Values from experiment

By experiment, one obtains for Cu2ZnSnS4 (film, 2p3/2; electrodeposited and sulfurised, for Cu) a core-level binding energy of 932.6 eV.

By experiment, one obtains for Ni0.798Ir0.202 (2p3/2, relative to Fermi level, for Ni) a core-level binding energy of 852.47 eV.

Measurements on TiO2 (powder, Ti 2p, for Ti) yield a core-level binding energy of 459 eV.

Measurements on RbMnFe(CN)6 (low-temperature phase, 2p3/2, for Fe) yield a core-level binding energy of 708.8 eV.

By experiment, one obtains for NiI2 (3d5/2, for I) a core-level binding energy of 619 eV.

Measurements on KNO3 (2p3/2, C 1s = 285.0 eV reference, for K) yield a core-level binding energy of 293 eV.

By experiment, one obtains for SbF3 (3d5/2, for Sb) a core-level binding energy of 531.9 eV.

Measurements on Mg3V2O8 (powder, Mg 2s, for Mg) yield a core-level binding energy of 89.5 eV.

By experiment, one obtains for Rb (2s, for Rb) a core-level binding energy of 2066.1 eV.

Measurements on Mn2O3 (2p3/2, for Mn) yield a core-level binding energy of 641.5 eV.

Measurements on NaNO2 (N 1s, referenced to Pt 4f7/2 = 71.1 eV, for N) yield a core-level binding energy of 403.3 eV.

Measurements on ZnO (film, 2p, surface oxide on zinc alloy coating, for Zn) yield a core-level binding energy of 1021.9 eV.

Measurements on CdF2 (F 1s, for F) yield a core-level binding energy of 685 eV.

Measurements on Al2O3 (1s, for O) yield a core-level binding energy of 531.8 eV.

By experiment, one obtains for In (M5 (3d5/2), for In) a core-level binding energy of 443 eV.

Measurements on LaCoO3 (Co 2p3/2, for Co) yield a core-level binding energy of 779.1 eV.

By experiment, one obtains for Tb (4d, doublet not resolved, for Tb) a core-level binding energy of 150.5 eV.

Measurements on MoO3 (3d5/2, referenced to metallic Mo 3d5/2 at 227.94 eV, for Mo) yield a core-level binding energy of 232.5 eV.

By experiment, one obtains for RbPdF3 (cubic perovskite, 1s, for F) a core-level binding energy of 684.9 eV.

By experiment, one obtains for Al2O3 (film, 2p, ALD film, for Al) a core-level binding energy of 74.32 eV.

By experiment, one obtains for KF (2p1/2, for K) a core-level binding energy of 296.7 eV.

By experiment, one obtains for K2GeF6 (powder, 2p3/2, relative to vacuum, charging-corrected with C 1s = 290.0 eV, for K) a core-level binding energy of 298.6 eV.

By experiment, one obtains for Pt (4d5/2, referenced to C 1s = 284.6 eV, for Pt) a core-level binding energy of 314.1 eV.

By experiment, one obtains for In (3p1/2, relative to Fermi level, for In) a core-level binding energy of 703 eV.